Experimental results

## Ar (solid, low-frequency optical dielectric constant of bulk solid)
Measured results
electronic permittivity: 1.66

## GeSe (along b, 298 K)
Measured results
electronic permittivity: 21.9

## CaTiO3 (perovskite)
Measured results
electronic permittivity: 6.3

## ZnS (cubic)
Measured results
electronic permittivity: 5.13

## NaCl
Measured results
electronic permittivity: 2.328

## AlAs (F-43m, zincblende)
Measured results
electronic permittivity: 8.18

## NaF (square of refractive index)
Measured results
electronic permittivity: 1.74